Measured properties

- CeB2C (R-3m, powder, ThB2C type): unit cell (experimental) a = 6.614 Å, c = 11.259 Å
- Y6Mn23H25: unit cell (experimental) a = 12.842 Å
- Al0.996Cr0.004 (Fm-3m, fcc (A1), solid solution at solubility limit): unit cell (experimental) a = 4.047 Å
- TiCl3 (α, 298 K): unit cell (experimental) a = 6.158 Å
- CsCa2Fe4As4F2 (I4/mmm, 12442 type): unit cell (experimental) a = 3.881 Å, c = 32.363 Å
- FeSbTe (arsenopyrite type, 298 K): unit cell (experimental) c = 6.578 Å
- W6Cl18 (R-3, hexagonal axes): unit cell (experimental) a = 14.935 Å, c = 8.455 Å
- InN (P63mc, powder, wurtzite, strain-free): unit cell (experimental) a = 3.538 Å, c = 5.704 Å
- Cs2OsBr6: unit cell (experimental) a = 10.71 Å
- GdSBr (monoclinic, P21/b setting, unique axis c): unit cell (experimental) a = 6.8 Å, b = 6.81 Å, c = 6.96 Å
- EuCl2 (orthorhombic): unit cell (experimental) a = 8.97 Å, b = 7.53 Å, c = 4.49 Å
- AgTi (tP4): unit cell (experimental) a = 4.11 Å
- LaCo4Sb10.2Sn1.8 (Im-3, powder, filled skutterudite): unit cell (experimental) a = 9.085 Å
- Ag3Sn (ε, Cu3Ti type): unit cell (experimental) a = 5.968 Å, b = 4.78 Å, c = 5.184 Å
- UHg4 (body-centered cubic): unit cell (experimental) a = 3.63 Å
- MgSi2H2O6 (P-31m, phase D): unit cell (experimental) a = 4.745 Å, c = 4.345 Å